Hg2NBr by measurement -> formation enthalpy 15 kcal/mol
SrSO4 (298 K) by measurement -> formation enthalpy -345 kcal/mol
La2S3 (298 K) by measurement -> formation enthalpy -292 kcal/mol
Ca2Fe2O5 (298 K) by measurement -> formation enthalpy -511.3 kcal/mol